## Pb2CoReO6 (perovskite)
Measured results
magnetic order: ferrimagnetic

## UNiGa (P-62m, ZrNiAl type, zero field)
Measured results
magnetic order: antiferromagnetic

## Mn3Si (Fm-3m, D0_3)
Measured results
magnetic order: antiferromagnetic

## EuCo2P2
Measured results
magnetic order: antiferromagnetic

## TbRh2Ge2
Measured results
magnetic order: antiferromagnetic

## Ba2FeUO6 (ordered perovskite)
Measured results
magnetic order: ferrimagnetic

## NaMnP (P4/nmm, PbFCl type)
Measured results
magnetic order: antiferromagnetic

## MnP (helical)
Measured results
magnetic order: antiferromagnetic

## FeCo (Pm-3m, CuZn type, ordered state)
Measured results
magnetic order: ferromagnetic

## Rb2CoF4
Measured results
magnetic order: antiferromagnetic

## LaFeAsO (spin-density wave of Fe moments)
Measured results
magnetic order: antiferromagnetic

## KCrF4 (Pnma, α)
Measured results
magnetic order: antiferromagnetic

## CrSe (P63/mmc, NiAs type)
Measured results
magnetic order: antiferromagnetic

## DyCoSi2 (Cmcm, CeNiSi2 type)
Measured results
magnetic order: antiferromagnetic

## Mn (bulk)
Measured results
magnetic order: antiferromagnetic

## LuFeO3 (perovskite)
Measured results
magnetic order: antiferromagnetic

## Cr0.9065Fe0.0935 (polycrystal)
Measured results
magnetic order: antiferromagnetic

## Ni2MnGa0.88Cu0.12 (martensite, D0_22-like)
Measured results
magnetic order: ferromagnetic

## BaFe12O19 (M-type hexagonal ferrite)
Measured results
magnetic order: ferrimagnetic

## U(In0.6Sn0.4)3
Measured results
magnetic order: antiferromagnetic

## SrCu3Sn4O12 (A-site-ordered perovskite)
Measured results
magnetic order: ferromagnetic

## TlMnF4(H2O) (collinear)
Measured results
magnetic order: antiferromagnetic

## DyVO3 (perovskite)
Measured results
magnetic order: antiferromagnetic

## MnF2 (body-centred tetragonal cation lattice)
Measured results
magnetic order: antiferromagnetic

## UNi0.8Fe0.2AlH2 (hydride, approximate H content)
Measured results
magnetic order: ferromagnetic

## Ba2MnWO6 (Fm-3m, double perovskite)
Measured results
magnetic order: antiferromagnetic

## PrCo2B2 (I4/mmm, polycrystal, body-centred tetragonal)
Measured results
magnetic order: ferromagnetic

## CoMnO3 (ilmenite/corundum type, at room temperature)
Measured results
magnetic order: ferrimagnetic

## CrPt
Measured results
magnetic order: antiferromagnetic

## Zn0.95V0.05O (P63mc, film, wurtzite, grown at 650 C)
Measured results
magnetic order: ferromagnetic

## Pr2Co7B3
Measured results
magnetic order: ferromagnetic

## LuFeO3 (Pnma, orthorhombic perovskite, G-type)
Measured results
magnetic order: antiferromagnetic